| composition | elastic constant C14 [GPa], experimental |
|---|---|
| NaNO3 (nitratine, 298 K) | 7.5 |
| SiO2 (α-quartz, constant electric field, 298 K) | -18 |
| TiSe2 (P-3m1, uncertainty nearly as large as value) | 12 |
| La3Ga5.5Ta0.5O14 (langatate) | 14 |
| NaFe3B3Al6Si6O27(OH)3F (schorl (tourmaline)) | -8 |
| BaB2O4 (β (trigonal), 298 K) | 12 |
| Bi (R-3m, α-As type) | 7.3 |
| Se (trigonal, absolute value) | 6.2 |
| AlPO4 (berlinite, constant electric field, 298 K) | -12 |
| SiO2 (alpha quartz, sign depends on axis convention) | 18 |
| SiO2 (α-quartz, adiabatic, constant field, 298 K) | -18 |
| SiO2 (α-quartz, approximately constant field) | 18 |
| AlPO4 (298 K) | -13 |
| CaCO3 (R-3c, calcite, 298 K) | -21 |
| SiO2 (quartz, adiabatic) | 17 |
| SiO2 (quartz, 298 K) | -18 |